Experimental results

compound, source, formation enthalpy [kcal/mol]
OsS2 (298 K), lab-measured, -35
PuCl3 (hexagonal), lab-measured, -230
TiC (298 K), lab-measured, -44
CdTe (298 K), lab-measured, -24
"S (monoclinic, relative to orthorhombic sulphur, 298 K)", lab-measured, 0.08
Li2SiF6 (298 K), lab-measured, -704
PCl5, lab-measured, -105
EuCl2 (298 K), lab-measured, -197
"PuC1.466 (sesquicarbide, 298 K)", lab-measured, -19
Ta4.5Si (298 K), lab-measured, -34
CuO (tenorite), lab-measured, -37
Cr2N (298 K), lab-measured, -25
SrF2, lab-measured, -289
"Fe3C (α, cementite, 298 K)", lab-measured, 6
Na2Te (II), lab-measured, -84
LaOCl (298 K), lab-measured, -244
NH4HSe (298 K), lab-measured, -32
"ZnSb (CdSb type, 298 K)", lab-measured, -4.5
"P (red, relative to white phosphorus, 298 K)", lab-measured, -4.2
KOH(H2O)0.75 (298 K), lab-measured, -162
YH2 (298.15 K), lab-measured, -54
CaSO4(H2O)2 (298 K), lab-measured, -482
CrCl3 (violet form), lab-measured, -136
TaC (298 K), lab-measured, -34
CaCl2(H2O)2 (298 K), lab-measured, -336
MgS (marked doubtful in source), lab-measured, -82
"NaSb (monoclinic, 298 K)", lab-measured, -16
"SiO2 (α-quartz, 298 K)", lab-measured, -210
CaZn2 (298 K), lab-measured, -22
CuCl2 (298 K), lab-measured, -52
TaI5 (298 K), lab-measured, -80
"KO2 (tetragonal, 298 K)", lab-measured, -68